formula, source, hardness [GPa]
"NbC (face-centred cubic, 298 K)", experimental, 23.5
"ZrN (film, sputtered polycrystalline film, 0.7 at% Cu, grain size 8.4 nm)", experimental, 28.5
ZnO ((0001) face), experimental, 4.7
GaAs ((111) face), experimental, 6.8
Ti0.39Zr0.61B2 (film), experimental, 45.8
"MgAl2O4 (spinel, 298 K)", experimental, 16.5
"TiB2 (ceramic, hot hardness series, 296 K)", experimental, 25
"SiO2 (P42/mnm, stishovite)", experimental, 33
"ZrC (face-centred cubic, 298 K)", experimental, 25.5